Measured properties

[measured] Fe0.109Co0.281Ni0.608Mn0.002: density = 8.75 g/cm³
[measured] Mn0.05Ti0.95O (Fm-3m, NaCl type, X-ray, vacancies not counted): density = 5.89 g/cm³
[measured] Ca(Fe0.5Mo0.5)O3 (perovskite-type): density = 4.699 g/cm³
[measured] TlBr (Pm-3m): density = 7.462 g/cm³
[measured] ScSi: density = 3.363 g/cm³
[measured] SiO2 (amorphous, fused silica, specific gravity): density = 2.2 g/cm³
[measured] Pb46Bi54S127 (cannizzarite): density = 6.95 g/cm³
[measured] MgCO3 (R-3c, magnesite, given as specific gravity): density = 3 g/cm³
[measured] Tc (at STP): density = 11.5 g/cm³
[measured] FNO2 (solid): density = 1.92 g/cm³
[measured] Sn (grey tin, 293 K): density = 5.75 g/cm³
[measured] Ca3Cr2(SiO4)3 (uvarovite garnet, mean specific gravity of gem material): density = 3.77 g/cm³
[measured] BaAl2Si2O8 (celsian, monoclinic): density = 3.37 g/cm³
[measured] CoSO4(H2O): density = 3.13 g/cm³
[measured] K6BAl4Si6O20(OH)4Cl (P-421c, kalborsite, calculated from measured cell): density = 2.48 g/cm³
[measured] Pb3Zn3(TeO6)(AsO4)(OH)3 (P6/mmm, dugganite): density = 6.33 g/cm³
[measured] GeBi2Te4 (hexagonal, experimental density): density = 7.54 g/cm³
[measured] CaAl4Si2O10(OH)2 (margarite, printed as specific gravity): density = 3.1 g/cm³
[measured] InTe (663 K): density = 5.932 g/cm³
[measured] CdLu2Se4 (Fd-3m, spinel): density = 6.76 g/cm³
[measured] UB4 (P4/mbm, ThB4 type): density = 9.38 g/cm³
[measured] H2O (ice Ih, 273.15 K): density = 0.9167 g/cm³
[measured] P (red phosphorus, type IV, prepared at 475 C for 17 h): density = 2.3 g/cm³
[measured] ZrCoH3: density = 6.5 g/cm³